Values from experiment

Task: give the experimental result for ZrC (298 K).
Answer: density 6.606 g/cm³

Task: give the experimental result for Be (P63/mmc, α, hcp, 293 K).
Answer: density 1.839 g/cm³

Task: give the experimental result for BN (wurtzite, 296 K).
Answer: density 3.49 g/cm³

Q: What density has been measured for Mg3Al2(SiO4)3 (Ia-3d, garnet, approximate, natural mineral)?
A: 3.5 g/cm³.

Q: What density has been measured for CaCl2(H2O)6 (P321, antarcticite, specific gravity)?
A: 1.71 g/cm³.

Task: give the experimental result for PbCu4FeBiS6 (miharaite, calculated from X-ray cell).
Answer: density 6.06 g/cm³

Task: give the experimental result for CaSO4(H2O)2 (gypsum, from specific gravity).
Answer: density 2.32 g/cm³

Q: What density has been measured for Ru2B3 (hexagonal, theoretical density from lattice)?
A: 8.32 g/cm³.

Task: give the experimental result for FeS.
Answer: density 4.82 g/cm³

Task: give the experimental result for Tl2GeS3 (triclinic, calculated from measured cell).
Answer: density 5.95 g/cm³

Q: What density has been measured for CaZn11(UO2)(CO3)3(OH)20(H2O)4 (znucalite, calculated from X-ray cell)?
A: 3.15 g/cm³.

Task: give the experimental result for TaS2 (1s).
Answer: density 7.1 g/cm³

Q: What density has been measured for Cs2MnGe3Se8 (orthorhombic, calculated from X-ray cell)?
A: 4.53 g/cm³.

Task: give the experimental result for K5Nd(MoO4)4 (R-3m, palmierite).
Answer: density 3.87 g/cm³

Q: What density has been measured for NdPb2BiS5 (calculated from lattice parameters)?
A: 6.57 g/cm³.

Task: give the experimental result for Na2Ga2SiS6 (orthorhombic, calculated from X-ray cell).
Answer: density 2.662 g/cm³

Q: What density has been measured for CaAlB3O7 (Cmme, johachidolite, measured specific gravity)?
A: 3.37 g/cm³.

Q: What density has been measured for AlO(OH) (diaspore, printed as relative density)?
A: 3.4 g/cm³.

Q: What density has been measured for CeMg2?
A: 3.907 g/cm³.

Task: give the experimental result for NpO2.
Answer: density 11.1 g/cm³

Task: give the experimental result for CaHPO4 (monetite).
Answer: density 2.92 g/cm³

Task: give the experimental result for K2B4O7(H2O)5 (hexagonal).
Answer: density 1.74 g/cm³

Q: What density has been measured for RuCl3(NH3)3 (Pmn21, fac isomer)?
A: 2.46 g/cm³.

Q: What density has been measured for NaO2 (cubic, calculated from lattice constants)?
A: 2.21 g/cm³.

Q: What density has been measured for SrSr0.5Ta0.5O2.75 (perovskite, X-ray density)?
A: 6.087 g/cm³.

Q: What density has been measured for Mg1.25Mn0.75ZnSiO4(OH)2 (Cmce, gerstmannite, calculated from X-ray cell)?
A: 3.66 g/cm³.

Q: What density has been measured for Ag2O (cubic, 289.65 K)?
A: 7.14 g/cm³.

Q: What density has been measured for Ti0.938Mo0.062 (polycrystal, β (cubic), as-cast, 11.78 wt% Mo, possible trace omega phase)?
A: 4.8 g/cm³.

Q: What density has been measured for Pd77.5Cu6Si16.5 (amorphous)?
A: 10.4 g/cm³.

Task: give the experimental result for CuO (C2/c, tenorite, 299 K).
Answer: density 6.509 g/cm³

Task: give the experimental result for Ca2Al2Si3O10(OH)2 (prehnite, natural mineral, minor Fe).
Answer: density 2.9 g/cm³

Q: What density has been measured for Mg0.23Fe0.77Al2(PO4)2(OH)2 (scorzalite, natural mineral, Mg:Fe from its analysis)?
A: 3.327 g/cm³.